## Mg (average over several experimental determinations)
Measured results
work function: 3.64 eV

## W (film, relative to Ag standard at 4.33 eV)
Measured results
work function: 4.5 eV

## W ((122) face)
Measured results
work function: 4.35 eV

## Pt ((111) face)
Measured results
work function: 6.4 eV